Values from experiment

- Si (cubic): thermal conductivity (lab-measured) 153 W/(m K)
- Si (high resistivity): thermal conductivity (lab-measured) 138 W/(m K)
- NaF (high-purity crystal 7204205W, 9.6 K): thermal conductivity (lab-measured) 8500 W/(m K)
- Al2O3 (polycrystal, 98% dense, 850 K): thermal conductivity (lab-measured) 10 W/(m K)
- Sb (500 K): thermal conductivity (lab-measured) 19.5 W/(m K)
- Cd (polycrystal, 373 K): thermal conductivity (lab-measured) 92 W/(m K)
- Zr2O(PO4)2 (ceramic, β, about 96% dense, 1323 K): thermal conductivity (lab-measured) 1.84 W/(m K)
- SiC (ceramic, 298 K): thermal conductivity (lab-measured) 60 W/(m K)
- Cu (polycrystal, oxygen-free copper, 99.95% min, 298 K): thermal conductivity (lab-measured) 391 W/(m K)
- Al2O3 (ceramic): thermal conductivity (lab-measured) 18 W/(m K)
- B (600 K): thermal conductivity (lab-measured) 10.6 W/(m K)
- La2Zr2O7 (Fd-3m, ceramic, pyrochlore, 1073 K): thermal conductivity (lab-measured) 1.56 W/(m K)